Experimental results

formula & method & refractive index \\
\hline
Mg1.48Fe0.52SiO4 (Fd-3m, at 589 nm, ringwoodite (spinel)) & experiment & 1.768 \\
InN (600-800 nm range, uncertainty 10%) & experiment & 2.9 \\
Cr2O3 (film, at 632.8 nm) & experiment & 2.219 \\
Co(NO3)2(H2O)6 (at 589 nm, middle principal value) & experiment & 1.52 \\
SrCu(Si2O5)2 (at 589 nm, middle principal value) & experiment & 1.628 \\
Au (film, at 617 nm) & experiment & 0.21 \\
SiO2 (at 200000 nm, quartz, in the basal plane) & experiment & 2.117 \\
CuCl2(H2O)2 (Pmna, at 589 nm, C45, middle principal value) & experiment & 1.684 \\